Laboratory data

In the laboratory, Pb4La6Si6O24(OH)2 (apatite, hydrothermally synthesized) shows a unit cell of a = 9.8 Å, c = 7.26 Å. In the laboratory, SrYb2O4 (CaFe2O4 type, Pnma setting) shows a unit cell of a = 9.98 Å, b = 3.35 Å, c = 11.73 Å. According to lab measurements, Pu3Si5 (hexagonal) has a unit cell of a = 3.88 Å, c = 4.09 Å. In the laboratory, YBa2Cu3O6.6 (as grown, oxygen content approximate, broad peaks) shows a unit cell of c = 11.72 Å. According to lab measurements, Ni12P5 (I4/m, LT, Ni12P5 type, annealed at 850 C) has a unit cell of a = 8.65 Å. In the laboratory, EuSm2S4 (I-43d, Th3P4 type) shows a unit cell of a = 8.55 Å. In the laboratory, NaMoO2 (R-3m, α-NaFeO2 type) shows a unit cell of a = 2.92 Å, c = 17.12 Å. According to lab measurements, YMnO3 (P63cm, hexagonal, LuMnO3 type, cooled from 1100 °C, 298 K) has a unit cell of a = 6.12 Å, c = 11.41 Å.